Measured properties

In the laboratory, C (Fd-3m, diamond, isotropic aggregate from single-crystal data) shows a Poisson's ratio of 0.07.